Experimental results

| composition | formation enthalpy [kJ/mol], measured |
|---|---|
| WO3 | -844 |
| CaCl2 (orthorhombic) | -794 |
| AgNO3 (298 K) | -125 |
| Ba2U2O7 (298.15 K) | -3740 |
| KH2AsO4 (tetragonal) | -1190 |
| CuO (288 K) | -146 |
| K2SO4 (Pnma, α (arcanite), orthorhombic, 298.15 K) | -1440 |
| ReO2 (298 K) | -425 |